Values from experiment

| composition | elastic constant C33 [GPa], lab-measured |
|---|---|
| Dy (hexagonal, 298 K) | 78.6 |
| CaCO3 (R-3c, calcite, 298 K) | 83.1 |
| GaPO4 (alpha-quartz type, 298 K) | 102.13 |
| MoS2 | 52 |
| Re (298 K) | 682.7 |
| Cd | 51 |
| Co (P63/mmc, hcp, 298 K) | 358 |
| SnO2 (P42/mnm, cassiterite (rutile structure), 298 K) | 449.6 |
| Mg1.826Fe0.162SiO4 (olivine) | 232 |
| Zn (298 K) | 61 |
| Er (P63/mmc, hcp, 300 K) | 84.45 |
| KB5O8(H2O)4 (293 K) | 25.5 |